Experimental results

NaCa2Al5Si5O20(H2O)6 (thomsonite, mean of four bonds, tetrahedral site Al3, for Al-O) by measurement -> bond length 1.7 Å
CuSO4(H2O)5 (water H2O(5), first H, for O-H) by measurement -> bond length 0.94 Å
(NH4)2PtCl6 (cubic, for Pt-Cl) by measurement -> bond length 2.4 Å
Nd4Os6O19 (I23, cubic, La4M6O19 type, metal-metal bond, for Os-Os) by measurement -> bond length 2.5 Å
AgI (F-43m, sphalerite, for Ag-I) by measurement -> bond length 2.8 Å
Cs2S6 (3rd (central) bond along S6 chain, for S-S) by measurement -> bond length 2 Å
Cs2ZnBr4 (mean, 9-coordinated Cs site II, for Cs-Br) by measurement -> bond length 3.7 Å
Si5O(PO4)6 (mean of six Si-O in SiO6 octahedron, Si site symmetry 3, for Si-O) by measurement -> bond length 1.8 Å
YbP5O14 (C2/c, average, 8-coordinate Yb, for Yb-O) by measurement -> bond length 2.3 Å
Co2P2O7 (α, average, terminal O, for P-O) by measurement -> bond length 1.5 Å